composition & method & unit cell \\
\hline
CrSb2 (loellingite) & experiment & c = 3.266 Å \\
KNb2O5F (tetragonal bronze) & experiment & a = 12.632 Å, c = 3.95 Å \\
InFe2O4 (R-3m, (1,1)-type) & experiment & a = 3.339 Å \\
Be (P63/mmc, hcp, along c) & experiment & c = 3.59 Å \\